Reported measurements

composition & method & unit cell \\
\hline
NaTiSi2O6 (pyroxene) & experiment & a = 9.71 Å, b = 8.9 Å, c = 5.31 Å \\
YAl3(BO3)4 & experiment & c = 7.26 Å \\
BaZrO3 (Pm-3m, cubic perovskite) & experiment & a = 4.18 Å \\
YFe8Co2Si2 (I4/mmm, ThMn12 type) & experiment & a = 8.42 Å, c = 4.74 Å \\